Experimental results

composition & method & unit cell \\
\hline
YCo2B2 (I4/mmm, polycrystal, body-centred tetragonal) & experiment & a = 3.562 Å, c = 9.346 Å \\
Li2MnHfF8 (I-4, Li2CaUF8 type) & experiment & a = 5.047 Å, c = 10.3 Å \\
Pb3SO6 (β, monoclinic) & experiment & b = 5.771 Å \\
CdTe (β (cubic)) & experiment & a = 6.48 Å \\
NaAl3(PO4)2(OH)4(H2O)2 (wardite) & experiment & a = 7.04 Å, c = 18.88 Å \\
PaC2 (tetragonal) & experiment & a = 3.61 Å, c = 6.11 Å \\
Pu5Os3 (I4/mcm, W5Si3 type) & experiment & a = 10.882 Å, c = 5.665 Å \\
La0.7Sr0.3MnO3 (R-3c, ceramic, rhombohedral perovskite, 298 K) & experiment & a = 5.493 Å, c = 13.356 Å \\